With a band gap of approximately 2.3 eV, thallium lead triiodide is a semiconductor.

Take the band gap of cesium hexaiodotitanate to be about 1.02 eV.

Cesium iodide (CsI) is characterized by a band gap of about 6.2 eV.

For CuTe2I, the band gap is 1.2 eV.